Experimental results

Experiment gives Se (γ, 298 K) a thermal conductivity of 2.48 W/(m K).
Experiments find that SnFe3Co5Sb24 (polycrystal, n-type, nanograined, ball-milled and hot-pressed, 298 K) has a thermal conductivity of 1.5 W/(m K).
Experiment gives Mg0.2Co0.2Ni0.2Cu0.2Zn0.2O (film, rock salt, epitaxial on MgO (100), tetragonally strained) a thermal conductivity of 2.9 W/(m K).
Experiment gives LiYF4 (I41/a, scheelite, 300 K) a thermal conductivity of 6 W/(m K).
Experiment gives Cr (highest-purity specimen, 300 K) a thermal conductivity of 90 W/(m K).
Experiments find that Ni (298 K) has a thermal conductivity of 86 W/(m K).
Experiment gives SiC (ceramic, hot isostatically pressed, dense, 1073 K) a thermal conductivity of 55 W/(m K).
Experiment gives BeO (373 K) a thermal conductivity of 200 W/(m K).